Laboratory data

| formula | Young's modulus [GPa], experimental |
|---|---|
| Si (film, undoped LPCVD polysilicon, deposited at 620 C, 0.46 um thick) | 162 |
| Nb2AlC (P63/mmc) | 286 |
| Mg (120 K) | 48.3 |
| Pu (cast) | 96.5 |
| W (typical approximate value, possibly cold-worked) | 400 |
| Al2O3 (ceramic, typical value, without microcracks) | 380 |
| Zr (reactor grade, wrought, 298 K) | 96.5 |
| Al2O3 (ceramic) | 358 |
| Si (along [110], 300 K) | 168.9 |
| Ir (annealed) | 516 |
| BeO (ceramic, rough typical value) | 360 |
| Nb (bcc, 293 K) | 100 |
| Bi2Te3 (film, c-axis oriented, granular, deposited at 225 C) | 125.2 |
| Nb (Im-3m, polycrystal, bcc, 298 K) | 104.9 |
| ThO2 (cubic) | 240 |
| ZnSe (ceramic, hot pressed, 298 K) | 71 |
| Si3N4 (α, trigonal) | 320 |
| KPb2Cl5 (monoclinic, along [100]) | 29.9 |
| GaAs (computed from single-crystal stiffnesses, along [011]) | 121.3 |
| Pb (low reliability, 293 K) | 15.7 |
| W (along [100]) | 392 |
| Sm (as-cast, from stress-strain curve) | 55 |
| Al2O3 (ceramic, approximate, fine-grained engineering ceramic) | 390 |
| C (Fd-3m, film, diamond, nanocrystalline film, 3-20 nm grains) | 864 |
| SiC (ceramic, hot-pressed with additive, <1% porosity, 298 K) | 439 |
| Mo | 316 |
| SiC (298 K) | 469 |
| GaAs (along [111]) | 141.2 |
| TiO2 (P42/mnm, ceramic, rutile) | 283 |
| Mg (dynamic, 99.80% purity, 293 K) | 45 |
| TaBe12 (ceramic, 298 K) | 310 |
| Cu (Fm-3m, A1 (fcc)) | 129.45 |